Experimental results

By experiment, one obtains for CsI (80 K) a density of 4.6525 g/cm³.